- YbS: unit cell (measured) a = 5.68 Å
- CuCdGaTe3 (F-43m, sphalerite): unit cell (measured) a = 6.2 Å
- Ge2Sn2Sb2Te7 (cubic, quenched metastable high-temperature phase): unit cell (measured) a = 6.105 Å
- Cs7O (P-6m2, 223 K): unit cell (measured) a = 16.309 Å, c = 9.154 Å
- Tl2Mn2(SO4)3 (P213, langbeinite): unit cell (measured) a = 10.229 Å
- NbH0.33 (body-centred cubic): unit cell (measured) a = 3.323 Å
- UNi5 (F-43m, UNi5 type (AuBe5 type), cubic): unit cell (measured) a = 6.78 Å
- Zn3Pb3TeP2O14 (kuksite, orthorhombic, mineral sample, early orthorhombic cell): unit cell (measured) c = 5.19 Å
- CuVCl4 (CdCl2 type, superstructure with doubled a axis): unit cell (measured) c = 17.53 Å
- Ca10(SiO4)3(SO4)3Cl2 (powder, hexagonal): unit cell (measured) a = 9.67 Å, c = 6.854 Å
- La(OH)3 (P63/m, hexagonal): unit cell (measured) a = 6.529 Å, c = 3.859 Å
- Ba(Sr0.5U0.5)O3 (Fm-3m, (NH4)3FeF6 type): unit cell (measured) a = 8.84 Å